Laboratory data

FeO (293 K) by measurement -> microindentation hardness 5.3938 GPa
CoO (load 0.49 N) by measurement -> microindentation hardness 3.61 GPa
HfO2 (load 0.98 N) by measurement -> microindentation hardness 10.25 GPa
B4C (ceramic, before oxidation) by measurement -> microindentation hardness 36 GPa
Al2O3 (R-3c, ceramic, α, 298 K) by measurement -> microindentation hardness 18 GPa
ZrC by measurement -> microindentation hardness 28.36 GPa
C (Fd-3m, cubic diamond) by measurement -> microindentation hardness 100 GPa
ZnSnAs2 by measurement -> microindentation hardness 4.55 GPa
Fe2B (film, load 30 gf, diffusion layer on C45 steel) by measurement -> microindentation hardness 15.6 GPa
Cd0.9Zn0.1Te (ceramic, compacted from nanopowder, about 97% dense) by measurement -> microindentation hardness 1 GPa
TiB2 (hexagonal) by measurement -> microindentation hardness 38.4 GPa
MgO (load 0.49-0.98 N, 293 K) by measurement -> microindentation hardness 7.4533 GPa
Cu (Berkovich indenter, 2 N load) by measurement -> microindentation hardness 0.46 GPa
Si3B3N5C5 (amorphous, polymer-derived, bulk density 1.95 g/cm3) by measurement -> microindentation hardness 14.5 GPa
Y3Al5O12 (Ia-3d, garnet, Nd-doped, about 1 at.%) by measurement -> microindentation hardness 14.5 GPa
Si3N4 by measurement -> microindentation hardness 34.5 GPa
AlN (P63mc, wurtzite) by measurement -> microindentation hardness 20 GPa
Cu2GeSe3 (298 K) by measurement -> microindentation hardness 3.84 GPa
Mn3B4 (298 K) by measurement -> microindentation hardness 19.6 GPa
SnO2 (P42/mnm, cassiterite, load 0.98 N) by measurement -> microindentation hardness 14.318 GPa
TiC (face-centred cubic) by measurement -> microindentation hardness 32 GPa
Ti5Si3 by measurement -> microindentation hardness 9.86 GPa
HfB2 (load 1 N, 298 K) by measurement -> microindentation hardness 21.2 GPa
CrB2 by measurement -> microindentation hardness 22 GPa